Reported measurements

compound	unit cell (experimental)
Cs2KYCl6 (Fm-3m, elpasolite (cubic K2NaAlF6 type))	a = 11.13 Å
CeNi4BH0.6 (P6/mmm, 298 K)	a = 5.13 Å, c = 6.84 Å
Ti3P (Ti3P type (tP32))	a = 9.96 Å, c = 4.99 Å
KNa3(AlSiO4)4 (P63, nepheline)	a = 10 Å, c = 8.41 Å
CrO3 (orthorhombic)	a = 8.48 Å, b = 4.78 Å, c = 5.71 Å
Ni49.4Mn26.2Ga20.7Cu3.7 (polycrystal, 7M martensite, monoclinic, as-prepared microwire, 298 K)	a = 4.25 Å, b = 5.52 Å, c = 42.22 Å
AlSr2Ca1.5Y0.5Cu3O9 (tetragonal)	a = 3.84 Å, c = 14.4 Å
GdB4 (tetragonal)	a = 7.14 Å, c = 4.05 Å